Measured properties

compound & method & unit cell \\
\hline
Pd4Se (P-421c) & experiment & a = 5.23 Å \\
Ag2NiAlF7 (orthorhombic weberite type, 298 K) & experiment & a = 7.21 Å, b = 10.139 Å, c = 7.564 Å \\
Fe3O4 (Fd-3m, spinel, cubic phase above Verwey transition) & experiment & a = 8.396 Å \\
NiAs2 (marcasite, 298 K) & experiment & a = 4.759 Å \\
SiC (P63mc, 6H, high purity) & experiment & a = 3.081 Å, c = 15.117 Å \\
CoRb2(PO3)4 (P21/n setting) & experiment & a = 11.29 Å, b = 12.905 Å, c = 7.804 Å \\
Ni44Co6Mn40Sn10 (Fm-3m, polycrystal, L21 austenite, 410 K) & experiment & a = 5.987 Å \\
NdRhO3 (orthorhombic, Pnma setting) & experiment & a = 5.752 Å, b = 7.77 Å, c = 5.376 Å \\
NiAlFeO4 (spinel) & experiment & a = 8.2 Å \\
Y(OH)3 & experiment & a = 6.25 Å, b = 6.01 Å, c = 15.4 Å \\
SiC (33R, hexagonal axes) & experiment & a = 3.073 Å, c = 82.94 Å \\
K5Ti3F14 (P4/mnc, chiolite type) & experiment & a = 7.771 Å, c = 11.63 Å \\